[measured] LiBH4 (298 K): formation enthalpy = -190.8 kJ/mol
[measured] CaTiO3 (298 K): formation enthalpy = -1658.5 kJ/mol
[measured] MgBr2 (trigonal): formation enthalpy = -517 kJ/mol
[measured] CdF2: formation enthalpy = -700.9 kJ/mol